Values from experiment

compound	superconducting temperature (lab-measured) [K]
Nb3Ga (Pm-3n, A15, metastable, near-stoichiometric material)	20.3